Values from experiment

When ZrI4 (α, orthorhombic) is measured, the density is 4.85 g/cm³.
Researchers measured AgCuSe (orthorhombic, 293 K) and found that its density is 7.885 g/cm³.
When Mo2B5 is measured, the density is 7.12 g/cm³.
When K2CrO4 (specific gravity) is measured, the density is 2.73 g/cm³.